Reported measurements

formula, source, activation energy of diffusion [kcal/mol]
"V (polycrystal, for Ti, 1373 to 1623 K)", measured, 68.08
"Ti (polycrystal, beta, high-energy term of two-exponential fit, for V, 1173 to 1818 K)", measured, 57.2